Measured properties

[lab-measured] Si (Fd-3m, diamond, pure): elastic constant C12 = 63.9 GPa
[lab-measured] GaP (F-43m, zinc blende): elastic constant C12 = 65.2 GPa
[lab-measured] Fe (298 K): elastic constant C12 = 141 GPa
[lab-measured] Al2O3 (corundum): elastic constant C12 = 163 GPa
[lab-measured] Mg2SiO4 (wadsleyite (β), 298 K): elastic constant C12 = 75 GPa
[lab-measured] Cs (cubic, 78 K): elastic constant C12 = 2.06 GPa
[lab-measured] CaF2 (Fm-3m, fluorite, adiabatic, 295.5 K): elastic constant C12 = 44.62 GPa
[lab-measured] BaTiO3: elastic constant C12 = 108 GPa
[lab-measured] Fe (cubic, 293 K): elastic constant C12 = 132 GPa
[lab-measured] CoO (cubic, 298 K): elastic constant C12 = 146.99 GPa
[lab-measured] SrSO4 (celestine, 293 K): elastic constant C12 = 77.3 GPa
[lab-measured] Y3Ga5O12 (Ia-3d, garnet, 300 K): elastic constant C12 = 117.3 GPa
[lab-measured] Na (195 K): elastic constant C12 = 6.4 GPa
[lab-measured] KAl(SeO4)2(H2O)12 (alum): elastic constant C12 = 9.7 GPa
[lab-measured] KCl (298 K): elastic constant C12 = 7.04 GPa
[lab-measured] GaN (P63mc, wurtzite, GaN substrate): elastic constant C12 = 137 GPa
[lab-measured] Li (Im-3m, bcc, 298 K): elastic constant C12 = 11.4 GPa
[lab-measured] CaSO4(H2O)2 (gypsum, 298 K): elastic constant C12 = 41 GPa
[lab-measured] Ta (bcc): elastic constant C12 = 160 GPa
[lab-measured] W (adiabatic, 300 K): elastic constant C12 = 204.5 GPa
[lab-measured] GaSb (F-43m, zincblende): elastic constant C12 = 40.23 GPa
[lab-measured] Er (P63/mmc, hcp, adiabatic, 298 K): elastic constant C12 = 30.5 GPa
[lab-measured] NaCl: elastic constant C12 = 13.06 GPa
[lab-measured] BaF2 (298 K): elastic constant C12 = 41.8 GPa
[lab-measured] Ag (293 K): elastic constant C12 = 93.4 GPa
[lab-measured] AlSb (300 K): elastic constant C12 = 43.4 GPa
[lab-measured] NH4Al(SO4)2(H2O)12 (298 K): elastic constant C12 = 10.9 GPa
[lab-measured] Mo: elastic constant C12 = 155 GPa
[lab-measured] SiC (P63mc, 4H): elastic constant C12 = 108 GPa
[lab-measured] KF (Fm-3m, NaCl type, adiabatic, 300 K): elastic constant C12 = 16 GPa
[lab-measured] MgO(Al2O3)2.6 (spinel, 298 K): elastic constant C12 = 153.7 GPa
[lab-measured] RbCl (Fm-3m, NaCl type, adiabatic, 298 K): elastic constant C12 = 6.153 GPa